Laboratory data

[lab-measured] PuCl3 (P63/m, 298 K): formation enthalpy = -961.4 kJ/mol